Laboratory data

composition & method & density [g/cm³] \\
\hline
FeAl2(PO4)2(OH)2(H2O)6 (P-1, vauxite, calculated from X-ray cell) & experiment & 2.41 \\
HoIn3S6 (Pbam, orthorhombic, directly measured density) & experiment & 4.73 \\